In the laboratory, Ni0.3Zn0.45Fe2.25O4 (K1, 88 K) shows a magnetic anisotropy constant of -0.016 MJ/m³.
According to lab measurements, Fe2.05Ti0.95O4 (Fd-3m, spinel, K1, 77 K) has a magnetic anisotropy constant of 0.058 MJ/m³.
In the laboratory, CoFe2O4 (spinel, K1, 473 K) shows a magnetic anisotropy constant of 0.0066 MJ/m³.
According to lab measurements, Fe2O3 (γ, spinel) has a magnetic anisotropy constant of -0.0046 MJ/m³.
In the laboratory, Mn0.45Zn0.55Fe2O4 (cubic, K1, 298 K) shows a magnetic anisotropy constant of -0.00038 MJ/m³.
In the laboratory, Fe0.25Co0.25Ni0.5 (K1, 653 K) shows a magnetic anisotropy constant of -0.0003 MJ/m³.
In the laboratory, Co (hcp, 4.2 K) shows a magnetic anisotropy constant of 0.77 MJ/m³.
According to lab measurements, MnAl (tetragonal) has a magnetic anisotropy constant of 1.7 MJ/m³.
According to lab measurements, CoFe2O4 (298 K) has a magnetic anisotropy constant of 0.18 MJ/m³.
According to lab measurements, MnGeO3 (Pbca, orthopyroxene (enstatite type), K1 within the (100) plane, antiferromagnetic state) has a magnetic anisotropy constant of 0.0043 MJ/m³.
In the laboratory, Co0.7Zn0.3Fe2O4 (cubic ferrite, 293 K) shows a magnetic anisotropy constant of 0.024 MJ/m³.
In the laboratory, Y3Fe5O12 (K1, doped with 1.0 wt% Ru and 0.48 wt% Zn, 295 K) shows a magnetic anisotropy constant of 0.01 MJ/m³.
In the laboratory, BaZn2Fe16O27 (W-type hexagonal ferrite (Zn2W), K1, uniaxial) shows a magnetic anisotropy constant of 0.18 MJ/m³.
According to lab measurements, Ni0.50Fe2.50O4 (K1, 293 K) has a magnetic anisotropy constant of -0.0037 MJ/m³.
In the laboratory, Ni0.9872V0.0128 (K1, 298 K) shows a magnetic anisotropy constant of -0.0024 MJ/m³.
According to lab measurements, Ni0.9853Cr0.0147 (K1, 77 K) has a magnetic anisotropy constant of -0.027 MJ/m³.
In the laboratory, Ni3Mn (Pm-3m, L1_2) shows a magnetic anisotropy constant of 0.03 MJ/m³.
According to lab measurements, Pr2Fe14B (P42/mnm, 4.2 K) has a magnetic anisotropy constant of 14 MJ/m³.
According to lab measurements, PbFe12O19 (hexagonal, K1, 298 K) has a magnetic anisotropy constant of 0.22 MJ/m³.
In the laboratory, BaCo1.5Fe16.5O27 (P63/mmc, W-type hexaferrite, K1, 290 K) shows a magnetic anisotropy constant of -0.066 MJ/m³.
According to lab measurements, Fe2O3 (powder, γ, magnitude) has a magnetic anisotropy constant of 0.0046 MJ/m³.
In the laboratory, BaZnFe17O27 (P63/mmc, polycrystal, W, K1, crystal-oriented sample, 293 K) shows a magnetic anisotropy constant of 0.24 MJ/m³.
According to lab measurements, YCo5 (hexagonal, uniaxial Ku, from extrapolated anisotropy field) has a magnetic anisotropy constant of 5.5 MJ/m³.
In the laboratory, NiFe2O4 (spinel, 298 K) shows a magnetic anisotropy constant of -0.0062 MJ/m³.
In the laboratory, Gd2.1Co16.8 (R-3m, Th2Zn17 type, 80 K) shows a magnetic anisotropy constant of 0.3 MJ/m³.
According to lab measurements, Ni (film, epitaxial on MgO(100), large internal stress) has a magnetic anisotropy constant of -0.012 MJ/m³.
In the laboratory, YCo4B (K1, 4 K) shows a magnetic anisotropy constant of -0.4 MJ/m³.
According to lab measurements, Al0.21Fe2.80O4 (298 K) has a magnetic anisotropy constant of -0.012 MJ/m³.
In the laboratory, SrFe12O19 (M-type hexagonal ferrite, flame-fusion crystal, SrO:Fe2O3 1:6.3, 5% Fe2+) shows a magnetic anisotropy constant of 0.34 MJ/m³.
In the laboratory, Y3Fe5O12 (Ia-3d, garnet, K1, from anisotropy field -45 Oe and M 140 G) shows a magnetic anisotropy constant of -0.00063 MJ/m³.
According to lab measurements, Mn0.62Zn0.41Fe1.97O4 (K1, typical value) has a magnetic anisotropy constant of 0.0002 MJ/m³.